Measured properties

composition	optical gap (experimental) [eV]
CuCrO2 (film, delafossite, Mg-doped, sputtered)	3.1
Si (amorphous, film, hydrogenated a-Si:H, helium-diluted silane PECVD at 210 C, Tauc plot)	1.6
MoO3 (optical absorption)	3.0
SnSe (orthorhombic)	0.9
SbTeI (light polarised E perpendicular to c, in the basal plane)	1.3
La0.8Ca0.2Cr0.84Co0.1Mn0.06O3 (direct, UV-vis absorption)	2.4
CdTe (film, cubic, GCT post-growth treated, 10 ppm I in bath, optical absorption, 298 K)	1.5
DyMn2O5 (polycrystal, Kubelka-Munk plot with exponent 2, called indirect, UV-visible diffuse reflectance)	1.6
MnSi1.7 (film, direct gap, polycrystalline film, optical measurements, 298 K)	0.7
LiCuS (film, assuming forbidden direct transition, sputtered film, optical transmission and reflection)	2.5
ZnO (film, hexagonal, chemical bath deposited, optical transmission)	3.4
SnO2 (P42/mnm, rutile)	3.6